Laboratory data

RbCl (70 K) by measurement -> linear thermal expansion coefficient 21.9 10⁻⁶/K
C (graphite, along c, 293 to 810 K) by measurement -> linear thermal expansion coefficient 30 10⁻⁶/K
Os (powder, hexagonal, along a, 323 K) by measurement -> linear thermal expansion coefficient 4 10⁻⁶/K
Pu (Im-3m, ε, mean over phase range, on cooling) by measurement -> linear thermal expansion coefficient 27 10⁻⁶/K
Se (amorphous, 100 K) by measurement -> linear thermal expansion coefficient 31.1 10⁻⁶/K
Ti5S (293 K) by measurement -> linear thermal expansion coefficient 10.5 10⁻⁶/K
BeAl2O4 (alexandrite) by measurement -> linear thermal expansion coefficient 6.3 10⁻⁶/K
Zn(CN)2 (below 180 K, 100 to 180 K) by measurement -> linear thermal expansion coefficient -19.8 10⁻⁶/K
LiH (298 K) by measurement -> linear thermal expansion coefficient 35.2 10⁻⁶/K
SiC (ceramic, sintered, approximate typical value, density 3.1 g/cm3) by measurement -> linear thermal expansion coefficient 3.9 10⁻⁶/K
InSb (zincblende, 298 K) by measurement -> linear thermal expansion coefficient 5.37 10⁻⁶/K
Bi2O3 (α, mean, 298 to 1003 K) by measurement -> linear thermal expansion coefficient 14 10⁻⁶/K
SiC (ceramic, 98% SiC with 1-2% Si, 293 to 1273 K) by measurement -> linear thermal expansion coefficient 4 10⁻⁶/K
MgO (mean over range, 273 to 1273 K) by measurement -> linear thermal expansion coefficient 13.5 10⁻⁶/K
W (800 K) by measurement -> linear thermal expansion coefficient 4.8 10⁻⁶/K
MgO (293 to 873 K) by measurement -> linear thermal expansion coefficient 13.45 10⁻⁶/K
MnF2 (P42/mnm, rutile, along c, 723 K) by measurement -> linear thermal expansion coefficient 18.9 10⁻⁶/K
ZrW2O8 (cubic, approximate) by measurement -> linear thermal expansion coefficient -9 10⁻⁶/K
Pb (83 to 273 K) by measurement -> linear thermal expansion coefficient 26.74 10⁻⁶/K
Fe (cubic, 273 to 293 K) by measurement -> linear thermal expansion coefficient 11.5 10⁻⁶/K
Ca (298 K) by measurement -> linear thermal expansion coefficient 22.5 10⁻⁶/K
Hg (solid, provisional values, 150 K) by measurement -> linear thermal expansion coefficient 42 10⁻⁶/K
Gd3Ga5O12 (300 K) by measurement -> linear thermal expansion coefficient 7.24 10⁻⁶/K
SrTiO3 (Pm-3m, cubic perovskite) by measurement -> linear thermal expansion coefficient 11.4 10⁻⁶/K
BN (ceramic, α) by measurement -> linear thermal expansion coefficient 2.7 10⁻⁶/K
LiNbO3 (hexagonal, along c) by measurement -> linear thermal expansion coefficient 4.1 10⁻⁶/K
Th (mean, mostly over 0-100 C) by measurement -> linear thermal expansion coefficient 11.1 10⁻⁶/K
Te (trigonal, average over directions) by measurement -> linear thermal expansion coefficient 16.7 10⁻⁶/K
MgF2 (along c) by measurement -> linear thermal expansion coefficient 14 10⁻⁶/K
W (polycrystal, 100 K) by measurement -> linear thermal expansion coefficient 2.88 10⁻⁶/K
AlSb (F-43m, zincblende, 300 K) by measurement -> linear thermal expansion coefficient 4 10⁻⁶/K
ZnS (CVD, multispectral grade, 208 to 473 K) by measurement -> linear thermal expansion coefficient 6.5 10⁻⁶/K